Measured properties

Q: What diffusion prefactor D0 has been measured for W (N2 pressure 1-25 torr, for N, 1273 to 2073 K)?
A: 0.00237 cm²/s.

Q: What diffusion prefactor D0 has been measured for NaCl (converted from measured mobility by Einstein relation, for Ni)?
A: 0.2 cm²/s.

Task: give the experimental result for U0.59Zr0.41 (polycrystal, for U, 1173 to 1338 K).
Answer: diffusion prefactor D0 8.96 cm²/s

Q: What diffusion prefactor D0 has been measured for Cu (monovacancy contribution only, referred to 400 K, for Cu)?
A: 0.19 cm²/s.

Task: give the experimental result for SiO2 (amorphous, type 1 silica, for Na, 523 to 843 K).
Answer: diffusion prefactor D0 0.398 cm²/s

Task: give the experimental result for Pd0.9Cu0.1 (for T).
Answer: diffusion prefactor D0 0.0028 cm²/s

Task: give the experimental result for Zr0.95Mo0.05 (polycrystal, for Zr, 1473 to 1773 K).
Answer: diffusion prefactor D0 0.0064 cm²/s

Q: What diffusion prefactor D0 has been measured for Zr (β, chemical diffusion, for Sn, 1373 to 1573 K)?
A: 0.00069 cm²/s.

Task: give the experimental result for Co0.698Ni0.302 (for Ni, 1321 to 1519 K).
Answer: diffusion prefactor D0 0.67 cm²/s

Task: give the experimental result for Fe0.51Ni0.49 (for Fe, 1223 to 1473 K).
Answer: diffusion prefactor D0 0.2 cm²/s

Task: give the experimental result for Fe (Im-3m, polycrystal, α, paramagnetic, for Sn, 1073 to 1183 K).
Answer: diffusion prefactor D0 2.4 cm²/s

Task: give the experimental result for Fe (γ, for Fe).
Answer: diffusion prefactor D0 0.58 cm²/s

Task: give the experimental result for Ge (intrinsic, for Ge, 808 to 1177 K).
Answer: diffusion prefactor D0 13.6 cm²/s

Task: give the experimental result for Si (interstitial solute, for Li).
Answer: diffusion prefactor D0 0.0023 cm²/s

Task: give the experimental result for Nb0.05Zr0.95 (polycrystal, for Zr, 1473 to 1773 K).
Answer: diffusion prefactor D0 0.0041 cm²/s

Q: What diffusion prefactor D0 has been measured for U (γ, for U)?
A: 0.0018 cm²/s.

Q: What diffusion prefactor D0 has been measured for Ni (for Al, 914 to 1212 K)?
A: 1 cm²/s.

Q: What diffusion prefactor D0 has been measured for Ni (low concentration, for H)?
A: 0.00447 cm²/s.

Q: What diffusion prefactor D0 has been measured for Th (Fm-3m, α, fcc, for Th)?
A: 1.7 cm²/s.

Task: give the experimental result for U (polycrystal, gamma, for Cr, 1070 to 1310 K).
Answer: diffusion prefactor D0 0.00537 cm²/s

Q: What diffusion prefactor D0 has been measured for Al0.97Mg0.03 (interdiffusion, for Mg, 690 to 818 K)?
A: 0.32 cm²/s.

Task: give the experimental result for Sn (for In, along c, 454 to 494 K).
Answer: diffusion prefactor D0 12.2 cm²/s

Q: What diffusion prefactor D0 has been measured for Ni0.879Cu0.121 (for Ni, 1327 to 1633 K)?
A: 35 cm²/s.

Q: What diffusion prefactor D0 has been measured for Ge (interstitial solute, for Cu)?
A: 0.004 cm²/s.

Task: give the experimental result for Ti (α, for Fe, in the basal plane, 877 to 1136 K).
Answer: diffusion prefactor D0 0.0047 cm²/s

Task: give the experimental result for Zr (β, for Be, 1188 to 1573 K).
Answer: diffusion prefactor D0 0.083 cm²/s

Q: What diffusion prefactor D0 has been measured for GaAs (low concentration limit, 8.5e-3 atm As, for Mn)?
A: 0.65 cm²/s.

Q: What diffusion prefactor D0 has been measured for Th (polycrystal, α, for U, 973 to 1153 K)?
A: 2210 cm²/s.

Q: What diffusion prefactor D0 has been measured for PbTe (for Sb, 523 to 773 K)?
A: 0.049 cm²/s.

Task: give the experimental result for W (chemical diffusion, for H, 1103 to 2403 K).
Answer: diffusion prefactor D0 0.0041 cm²/s

Q: What diffusion prefactor D0 has been measured for InP (interstitial, for Au)?
A: 1e-05 cm²/s.

Q: What diffusion prefactor D0 has been measured for Nb0.20Ti0.80 (polycrystal, for U, 1173 to 1673 K)?
A: 0.26 cm²/s.